- Al2O3 (sapphire): Knoop hardness (measured) 2100 kgf/mm²